Hg0.8Tl0.2Ba2CaCu2O6 (ceramic, onset, as-synthesized) by measurement -> superconducting temperature 120 K
Fe0.9Ga0.1Se0.85 (tetragonal PbO type, onset, approximate) by measurement -> superconducting temperature 6.8 K
Mo70Si20B10 (amorphous, melt-quenched amorphous alloy) by measurement -> superconducting temperature 6.8 K
Y5Ir4Ge10 (tP38) by measurement -> superconducting temperature 2.6 K
HgBa2Ca2Cu3O8 (ceramic, Hg-1223, nominal composition, contains 1212 and impurity phases) by measurement -> superconducting temperature 118 K
ErRh1.1Sn3.6 (re-entrant superconductor; phase II or III, not distinguished) by measurement -> superconducting temperature 1.3 K
Ba0.6K0.4BiO3 (cubic perovskite, oxygen content 3-delta) by measurement -> superconducting temperature 30 K
Br2Mo6S6 (Chevrel (PbMo6S8 type)) by measurement -> superconducting temperature 14 K
Mo2BC (Mo2BC type) by measurement -> superconducting temperature 7.5 K
V3Ga0.1Sn0.9 (Pm-3n, A15) by measurement -> superconducting temperature 3.8 K
Nb3Sn (polycrystal, onset, filaments in multifilamentary wire, reacted 800 C 24 h) by measurement -> superconducting temperature 18 K
Y2Ba4Cu7O15 (Y-247, approximate; slightly oxygen-deficient (O15-delta)) by measurement -> superconducting temperature 90 K
Nb3Sn (zero-disorder value) by measurement -> superconducting temperature 18 K
MgB2 (polycrystal, onset, sample A, made with excess Mg) by measurement -> superconducting temperature 39 K
Nb by measurement -> superconducting temperature 9.2 K
BaPbO3 by measurement -> superconducting temperature 0.4 K
TaN (Fm-3m, NaCl type) by measurement -> superconducting temperature 6.5 K
PrRu4Sb12 (Im-3, filled skutterudite) by measurement -> superconducting temperature 1 K
HgBa2CuO4 (film, Hg-1201, onset, in situ grown c-axis film on SrTiO3) by measurement -> superconducting temperature 75 K
Rh (fcc) by measurement -> superconducting temperature 0.0003 K
YBa2Cu3O6.74 (quenched, then annealed at 380 C) by measurement -> superconducting temperature 70 K
La1.75Sr0.25CuO4 by measurement -> superconducting temperature 24 K
Tl2Ba2CaCu2O8 (I4/mmm, highest Tc, O8+delta) by measurement -> superconducting temperature 119 K
PtTa3 (A15) by measurement -> superconducting temperature 0.4 K
Tc (amorphous) by measurement -> superconducting temperature 8 K
SmBa2Cu3O7 (ceramic, intragrain, oxygenated at 1 bar, oxygen content 7-delta above 6.8) by measurement -> superconducting temperature 95 K
RuSr2GdCu2O8 (Ru-1212, approximate) by measurement -> superconducting temperature 30 K
ZrTe3 by measurement -> superconducting temperature 2 K
Hf (crystalline bulk element, uncharged) by measurement -> superconducting temperature 0.13 K
BiRh (P63/mmc, NiAs type) by measurement -> superconducting temperature 2.2 K
Ag0.305Zn0.695 by measurement -> superconducting temperature 0.19 K
NbN0.72C0.28 by measurement -> superconducting temperature 18 K